Reported measurements

TiAl (P4/mmm, CuAu type) by measurement -> unit cell c = 4.062 Å
Hf2InN (P63/mmc, Cr2AlC type) by measurement -> unit cell c = 14.74 Å
Ca4.76Mg0.24(PO4)3F (powder, apatite, precipitated at 80 C, slightly nonstoichiometric) by measurement -> unit cell a = 9.384 Å, c = 6.873 Å
La5Si2BO13 (P63/m, apatite) by measurement -> unit cell a = 9.559 Å, c = 7.217 Å
W18O49 (powder, spark plasma sintered) by measurement -> unit cell a = 18.329 Å, b = 3.784 Å, c = 14.037 Å
Co0.25Mg0.75Al2O4 (Fd-3m, spinel, quenched from 1473 K) by measurement -> unit cell a = 8.087 Å
VCl2Br (R-3, BiI3 type) by measurement -> unit cell a = 6.186 Å, c = 17.9 Å
TiCo2 (P63/mmc, C36, Co-rich) by measurement -> unit cell a = 4.73 Å, c = 15.42 Å
Pt3Mg (P4/mmm, L6_0) by measurement -> unit cell a = 3.88 Å, c = 3.72 Å
Ca0.76Th0.24F2.48 (Fm-3m, fluorite, limiting solid solution, interstitial anions) by measurement -> unit cell a = 5.588 Å
NdB6 (Pm-3m, CaB6 type) by measurement -> unit cell a = 4.129 Å
CoFe0.4Ga1.6O4 (Fd-3m, spinel) by measurement -> unit cell a = 8.332 Å
Ti (β, bcc, 1173 K) by measurement -> unit cell a = 3.3 Å
Sn4Pt by measurement -> unit cell a = 6.38 Å, b = 6.41 Å, c = 11.33 Å
NaNdP4O12 (monoclinic) by measurement -> unit cell a = 9.907 Å, b = 13.1 Å, c = 7.201 Å
PuNi5 (P6/mmm, CaZn5 type) by measurement -> unit cell a = 4.872 Å, c = 3.98 Å